GeBi4Te7 is characterized by a band gap of 0.21 eV. Ge2Y is a metal (E_g = 0 eV).